## Be (673 K)
Measured results
thermal conductivity: 118.7 W/(m K)

## SiO2 (quartz, in the basal plane, 15 K)
Measured results
thermal conductivity: 670 W/(m K)

## Al2O3 (sapphire, 100 K)
Measured results
thermal conductivity: 418 W/(m K)

## AlN (ceramic, sintered with Y2O3-CaO-Li2O additive)
Measured results
thermal conductivity: 172 W/(m K)

## Au (293 K)
Measured results
thermal conductivity: 296.1 W/(m K)

## Cu0.53Ni0.47 (80 K)
Measured results
thermal conductivity: 18 W/(m K)

## Zn (listed for metal coatings, 298 K)
Measured results
thermal conductivity: 116 W/(m K)

## ZnGeAs2
Measured results
thermal conductivity: 11.4 W/(m K)

## Cr (highest-purity specimen, 1200 K)
Measured results
thermal conductivity: 62 W/(m K)

## Al2O3 (ceramic, >99% pure, unirradiated, 293 K)
Measured results
thermal conductivity: 34 W/(m K)

## Ru (along c, 273 K)
Measured results
thermal conductivity: 134 W/(m K)

## Zn0.97Ni0.03O (P63mc, wurtzite, liquid route synthesis, 1000 K)
Measured results
thermal conductivity: 6.5 W/(m K)

## NbC (298 K)
Measured results
thermal conductivity: 18.44 W/(m K)

## TiH1.75 (323 K)
Measured results
thermal conductivity: 19.7 W/(m K)

## Mg2Sn0.95Ge0.05 (polycrystal, lattice part, Sb-doped n-type, 298 K)
Measured results
thermal conductivity: 3.59 W/(m K)

## Al2O3 (R-3c, α)
Measured results
thermal conductivity: 26 W/(m K)

## Al2O3 (R-3c, ceramic, α (corundum), 99.9% pure, 293 K)
Measured results
thermal conductivity: 39.7 W/(m K)

## TiO2 (polycrystal, sample density 4.157 g/cm3, 1000 K)
Measured results
thermal conductivity: 3.46 W/(m K)

## Pt (1200 K)
Measured results
thermal conductivity: 82.6 W/(m K)

## CdTe (impurities below 2e18 cm-3, 300 K)
Measured results
thermal conductivity: 7.5 W/(m K)

## Si (at unstated reference temperature, 300-400 K range)
Measured results
thermal conductivity: 148 W/(m K)

## NH4Cl (solid, sample pressed at 8000 atm, 273 K)
Measured results
thermal conductivity: 2.5 W/(m K)

## U (298 K)
Measured results
thermal conductivity: 25.2 W/(m K)

## Au0.9997Fe0.0003 (annealed, residual resistivity ratio 9.0, 300 K)
Measured results
thermal conductivity: 310 W/(m K)